Reported measurements

Measurements on Eu (Im-3m, bcc, 98-99% pure) yield a unit cell of a = 4.606 Å.

Measurements on Co2TiO4 (Fd-3m) yield a unit cell of a = 8.448 Å.

Measurements on SrSnO3 (perovskite, perovskite cell with doubled a) yield a unit cell of a = 8.07 Å.

Measurements on NdCl3(H2O)6 (298 K) yield a unit cell of a = 9.761 Å.

Measurements on Pd0.4Rh0.6Te2 (Pa-3, polycrystal, pyrite, prepared at 60 kbar, 1000 C) yield a unit cell of a = 6.502 Å.

Measurements on Fe3O4 (powder, monoclinic, below Verwey transition, 90 K) yield a unit cell of a = 5.944 Å, b = 5.924 Å, c = 16.775 Å.

By experiment, one obtains for CeSF (P4/nmm, powder, PbFCl type) a unit cell of a = 3.99 Å.

By experiment, one obtains for Dy2S3 (α) a unit cell of a = 7.279 Å, b = 15.136 Å, c = 3.878 Å.

Measurements on Na2Ga2SnS6 (α, orthorhombic) yield a unit cell of c = 7.299 Å.

Measurements on Fe (Im-3m, δ, bcc, 1698 K) yield a unit cell of a = 2.94 Å.

By experiment, one obtains for Rb2Pt4S6 (powder, K2Pt4S6 type) a unit cell of a = 7.02 Å, c = 20.08 Å.

Measurements on ErNi4B (P6/mmm, 298 K) yield a unit cell of c = 6.937 Å.

By experiment, one obtains for MoCl3 (α) a unit cell of a = 6.065 Å, b = 9.76 Å, c = 7.25 Å.

Measurements on ZnP2 (tetragonal, ZnP2 type) yield a unit cell of a = 5.08 Å, c = 18.69 Å.

Measurements on Ho2CoGe2 (Sc2CoSi2 type, monoclinic, gamma = 117.45 deg) yield a unit cell of a = 10.408 Å, b = 10.109 Å, c = 4.166 Å.

By experiment, one obtains for LiGa(PO3)4 (orthorhombic) a unit cell of a = 8.244 Å, b = 9.044 Å, c = 12.54 Å.

By experiment, one obtains for YAl2 (Fd-3m, C15) a unit cell of a = 7.853 Å.

By experiment, one obtains for YReB4 (298 K) a unit cell of a = 5.961 Å, b = 11.532 Å, c = 3.596 Å.

By experiment, one obtains for Sr(Cd0.5Re0.5)O3 (perovskite type, orthorhombic) a unit cell of a = 5.73 Å, b = 8.16 Å, c = 5.81 Å.

By experiment, one obtains for CoTe2 (P-3m1, CdI2 type, nominal composition) a unit cell of a = 3.792 Å, c = 5.414 Å.

Measurements on AgTlPbAs2S5 (hatchite, triclinic cell) yield a unit cell of a = 9.27 Å, b = 7.81 Å, c = 8.01 Å.

Measurements on Rb3C60 (Fm-3m, powder, fcc, 300 K) yield a unit cell of a = 14.42 Å.

Measurements on RbI yield a unit cell of a = 7.341 Å.

Measurements on MnBr2 (R-3m, CdCl2 type) yield a unit cell of a = 3.872 Å, c = 18.85 Å.